Reported measurements

Experiment gives Ga2Te3 a melting point of 1065 K.
Experiment gives SeO3 a melting point of 392.5 K.
Experiments find that YbCl3 (monoclinic) has a melting point of 1148 K.
Experiment gives Ga2Te3 a melting point of 1063 K.